Reported measurements

TiO2 (P42/mnm, rutile, 722 K) by measurement -> unit cell a = 4.609 Å, c = 2.971 Å
Bi0.6Sr0.4MnO3 (ceramic, tetragonal perovskite-type) by measurement -> unit cell a = 3.913 Å, c = 3.809 Å
Sc0.0103U0.9897Be13 by measurement -> unit cell a = 10.253 Å
PbSe (298 K) by measurement -> unit cell a = 6.124 Å
(NH4)3Sn3F11 by measurement -> unit cell a = 6.472 Å, b = 12.656 Å, c = 8.028 Å
Al0.3CoFeCrNi (Fm-3m, polycrystal, fcc) by measurement -> unit cell a = 3.591 Å
LaMg0.5Ge0.5O3 (perovskite, pseudocubic subcell, cube root of volume per formula unit) by measurement -> unit cell a = 3.9 Å
YBa2Cu3O7 (orthorhombic 123) by measurement -> unit cell c = 11.66 Å